Values from experiment

| composition | formation enthalpy [kJ/mol], lab-measured |
|---|---|
| NpCl3 (298 K) | -896.8 |
| PdCl2 (298 K) | -173.18 |
| CuCl2 (298 K) | -217.6 |
| ThMo2O8 (298.15 K) | -2742.2 |
| VOCl (298.15 K) | -600 |
| SiC (298 K) | -66.98 |
| TlOH (298 K) | -239 |
| ZnO (P63mc, wurtzite, 298.15 K) | -350.5 |
| CuH (298.15 K) | 33.1 |
| NaBF3(OH) (298 K) | -1754 |
| MoOCl4 | -652.16 |
| SrUO3.703 (α, 298.15 K) | -1941.5 |
| P (red, 298.15 K) | -17.6 |
| MgSO4(H2O)1 (298 K) | -1601.2 |
| PbO2 (298 K) | -274.6 |
| ZrN (Fm-3m, NaCl type, 298 K) | -343.6 |
| TiB2 (298 K) | -323.8 |
| TiC (Fm-3m, NaCl type, 298 K) | -186.2 |
| Cr3C2 (oxygen-saturated carbide in equilibrium with carbon, 298.15 K) | -100 |
| SnO2 (298 K) | -610 |
| KO2 (I4/mmm, tetragonal CaC2 type, 298 K) | -280 |
| PdO (298.15 K) | -115.5 |
| BaCl2(H2O) (Pnma, 298 K) | -1164 |
| Rb2WCl6 (298 K) | -1429 |
| Bi2O3 | -573.2 |
| Ca2Al2SiO7 (298 K) | -3987.4 |
| BaSeO3 (powder, 298 K) | -1036.7 |
| Ta2O5 | -2027 |
| BeSO4 (tetragonal, 298 K) | -1200.8 |
| Cu2S (298 K) | -79.49 |
| Sn (Fd-3m, grey tin, 298 K) | -2 |
| MnP (relative to white phosphorus, 298 K) | -96.3 |